formula	heat capacity (experimental) [J/(mol K)]
XeF6 (I)	171.59